composition	cohesive energy (measured) [kJ/mol]
Sr (enthalpy of atomization from standard state, 298 K)	165
Ar (solid, sublimation enthalpy at 0 K, 0 K)	7.8
Ga (atomisation enthalpy at 298 K, from standard state, 298 K)	274
Rh (enthalpy of atomisation at 298 K, from standard state, 298 K)	557
Fe (standard enthalpy of atomisation, 298 K)	416
Cu (enthalpy of atomization at 25 °C, 298 K)	339
Rb (standard enthalpy of atomization, 298 K)	82
Ni (atomization enthalpy at 25 C, 298 K)	430